Researchers measured PbSe (Fm-3m, rocksalt, 300 K) and found that its electronic permittivity is 23.
Researchers measured BeO (square of refractive index) and found that its electronic permittivity is 2.9.
When Se (crystalline, infrared, along c) is measured, the electronic permittivity is 10.6.
Researchers measured TiO2 (I41/amd, at 600 nm, anatase) and found that its electronic permittivity is 6.25.
When InP (optical dielectric constant) is measured, the electronic permittivity is 9.6.
Researchers measured C60 (fullerene, approximate, zero-energy limit of energy-loss function) and found that its electronic permittivity is 4.
Researchers measured CdS (P63mc, wurtzite, 298 K) and found that its electronic permittivity is 5.32.
Researchers measured Nd3Ga5O12 (garnet) and found that its electronic permittivity is 3.72.
When KBr (square of refractive index) is measured, the electronic permittivity is 2.33.
Researchers measured LiBr (4 K) and found that its electronic permittivity is 3.17.
Researchers measured In2O3 (Ia-3, cubic bixbyite) and found that its electronic permittivity is 4.08.
Researchers measured CdGeAs2 (I-42d, chalcopyrite, in the basal plane) and found that its electronic permittivity is 12.405.
When As2S3 (along c) is measured, the electronic permittivity is 7.
Researchers measured GaAs (87 K) and found that its electronic permittivity is 10.494.
Researchers measured CdGeP2 (I-42d, chalcopyrite, in the basal plane) and found that its electronic permittivity is 9.81.
When AgBr (used in low-temperature polaron analysis) is measured, the electronic permittivity is 4.68.
When LiI (square of refractive index, labelled sodium D line) is measured, the electronic permittivity is 3.82.
When SiO2 (α, in the basal plane) is measured, the electronic permittivity is 2.356.
When AgCl (low temperature) is measured, the electronic permittivity is 3.97.
Researchers measured AgInSe2 (along c, 300 K) and found that its electronic permittivity is 7.16.
Researchers measured PbTe and found that its electronic permittivity is 32.8.
When KBr (square of refractive index, labelled sodium D line) is measured, the electronic permittivity is 2.33.
When Al2O3 (in the basal plane) is measured, the electronic permittivity is 3.1.
When GaN (P63mc, wurtzite, along c, 300 K) is measured, the electronic permittivity is 5.8.
Researchers measured GaAs (300 K) and found that its electronic permittivity is 10.9.
Researchers measured HgTe (F-43m, zincblende, 77 K) and found that its electronic permittivity is 15.2.
When InSb (160 K) is measured, the electronic permittivity is 15.3.
When PbTe (Fm-3m, NaCl type, 300 K) is measured, the electronic permittivity is 32.8.
When LiNbO3 (at optical frequency, along c) is measured, the electronic permittivity is 4.84.
When CdS (in the basal plane, 300 K) is measured, the electronic permittivity is 5.3.
Researchers measured LiBr and found that its electronic permittivity is 3.2.
When NaI (Fm-3m, NaCl type) is measured, the electronic permittivity is 3.03.